Measured properties

FeGe (C2/m, monoclinic (CoGe type), 4i site, for Fe, 20 K) was studied experimentally, and its hyperfine field equals 201 kOe.

As measured, Fe80Co20 (bcc, crystalline phase in crystallized Metglas 2605 CO, about 20% Co, for Fe) is found to have a hyperfine field of 370 kOe.

Fe2.65Pd97.35 (polycrystal, saturation value, zero external field, field negative, for Fe, 0 K) was studied experimentally, and its hyperfine field equals 314 kOe.

NiO (octahedral site, for Ni) was studied experimentally, and its hyperfine field equals 100 kOe.

As measured, EuZn5 (extrapolated to 0 K, for Eu) is found to have a hyperfine field of 292 kOe.

As measured, FeS (troilite, for Fe, 300 K) is found to have a hyperfine field of 315 kOe.

As measured, La2CuO4 (antiferromagnetic state, for Cu, 1.3 K) is found to have a hyperfine field of 78.8 kOe.

Na2MnFeF7 (Fe site 1, for Fe, 90 K) was studied experimentally, and its hyperfine field equals 255 kOe.

As measured, Fe2.85Mn0.15Si (B site, for Fe, 77 K) is found to have a hyperfine field of 320 kOe.

As measured, Fe53Pd27Si12B8 (amorphous, most probable field, low temperature (80 K or below), for Fe) is found to have a hyperfine field of 285 kOe.

As measured, FeF2 (for Fe) is found to have a hyperfine field of 340 kOe.

As measured, Fe3O4 (Fe(II), for Fe, 85 K) is found to have a hyperfine field of 470 kOe.

As measured, K3Fe(CN)6 (paramagnet, hyperfine tensor y component, extrapolated to magnetic saturation, for Fe, along y) is found to have a hyperfine field of 277 kOe.

As measured, Ba7CuFe6F34 (site 1 (8j), for Fe, 4.2 K) is found to have a hyperfine field of 450 kOe.

As measured, FeF3 (Fe3+, for Fe, 4 K) is found to have a hyperfine field of 622 kOe.

Fe3B7O13Br (trigonal boracite, site A, for Fe, 14.9 K) was studied experimentally, and its hyperfine field equals 121.9 kOe.

As measured, Fe3Si (ordered Fe3Al type, A site, 4 Fe and 4 Si nearest neighbours, for Fe, 298 K) is found to have a hyperfine field of 198 kOe.

La0.6Sr0.4FeO3 (R-3c, rhombohedral, Fe(3-x)+ sextet 1, oxygen-deficient, quenched in CO/CO2 10:90, for Fe, 298 K) was studied experimentally, and its hyperfine field equals 535.5 kOe.

As measured, Fe3O4 (magnetite, B site, for Fe, 300 K) is found to have a hyperfine field of 453 kOe.

As measured, EuTiO3 (extrapolated to 0 K, for Eu) is found to have a hyperfine field of 325 kOe.

Fe0.9824C0.0176 (martensite, Fe without nn or nnn C, for Fe, 298 K) was studied experimentally, and its hyperfine field equals 330 kOe.

As measured, FeCo (Pm-3m, powder, CsCl type, dilute 119Sn impurity on Co site, ordered alloy, for Sn, 0 K) is found to have a hyperfine field of 268 kOe.

CoO (at Fe3+ probe ions, for Fe, 169 K) was studied experimentally, and its hyperfine field equals 544 kOe.

Fe (dilute 129I impurity at substitutional site, from implanted 129mTe, for I, 4.2 K) was studied experimentally, and its hyperfine field equals 1130 kOe.